Values from experiment

- BeF2 (hexagonal): unit cell (measured) a = 4.76 Å, c = 5.18 Å
- RbClO4 (barite type): unit cell (measured) a = 9.25 Å, b = 5.79 Å, c = 7.47 Å